composition & method & monoclinic angle β [°] \\
\hline
Ni3Sn4 (Ni3Sn4 type, monoclinic) & experiment & 104.9 \\
Na4Cd2Si3O10 & experiment & 80 \\
(N2H6)3Zr2F14 & experiment & 93.88 \\
CaAlF5 (jakobssonite) & experiment & 114.6 \\
Cu2Pb2(SeO4)(SeO3)(OH)4 (schmiederite) & experiment & 101.96 \\
NaMg4(Si6O15OH)(OH)2 & experiment & 106.9 \\
Pb9As13S28 (liveingite) & experiment & 90 \\
Na2Ni(SO4)2(H2O)4 (nickelblödite) & experiment & 100.7 \\
TaSb2 (NbAs2 type) & experiment & 120.39 \\
Na2Mg(SO4)2(H2O)4 (bloedite) & experiment & 100.8 \\
Na2MnPO4F (monoclinic) & experiment & 119.71 \\
YNbO4 (β-fergusonite) & experiment & 134.07 \\
La(BO2)3 (monoclinic) & experiment & 93.43 \\
VS4 (patronite) & experiment & 100.8 \\
Li4SiS4 (monoclinic) & experiment & 91.225 \\
CuAg7HgPb7Sb24S48 (andreadiniite) & experiment & 90.029 \\
OsGe2 (monoclinic) & experiment & 119.1 \\
MnGa2S4 (α) & experiment & 108.78 \\
BaAl2Si2O8 (celsian, monoclinic) & experiment & 115.2 \\
Na2Mn2Fe(PO4)3 (powder, alluaudite-type) & experiment & 114.58 \\
KNbO3 (monoclinic) & experiment & 90.1 \\
Ca(H3O)2(UO2)2(SiO4)2(H2O)2 (uranophane) & experiment & 97.55 \\
LiCr0.10Mn0.90O2 (powder, monoclinic) & experiment & 115.61 \\
Na2Mg(B6O8(OH)4)2(H2O)4 (aristarainite) & experiment & 97.72 \\
NaSrBO3 (β) & experiment & 102.12 \\
IrBr3 (AlCl3 type, stacking disordered) & experiment & 108.7 \\
KAlSi3O8 (orthoclase) & experiment & 116.02 \\
ZrI2 (α) & experiment & 95.66 \\
Ti2(PO4)2O(H2O) & experiment & 121.48 \\
Ce(HPO4)(PO4)0.5(OH)0.5 (powder, monoclinic cell) & experiment & 91.95 \\
Li0.16PbTiS3 (monoclinic) & experiment & 98.5 \\
Ca7.97Mg9.47Fe0.56P12O48 (stanfieldite, 298 K) & experiment & 99.954 \\